Experimental results

- SiC (3C): breakdown field (measured) 2.2 MV/cm
- ZrO2 (film, spray pyrolysis film, about 98 nm, processed at 450 C, approximate value): breakdown field (measured) 1.6 MV/cm
- GaN (300 K): breakdown field (measured) 3.3 MV/cm
- KI (optical-frequency field of CO2 laser, not d.c.): breakdown field (measured) 0.72 MV/cm
- LaScO3 (film, epitaxial film): breakdown field (measured) 0.6 MV/cm
- KI (at 1060 nm, optical breakdown, 30 ps Nd:YAG laser pulses): breakdown field (measured) 5.87 MV/cm
- Al2O3 (0.63 cm thick): breakdown field (measured) 0.18 MV/cm
- MgAl2O4 (ceramic, spinel): breakdown field (measured) 0.1 MV/cm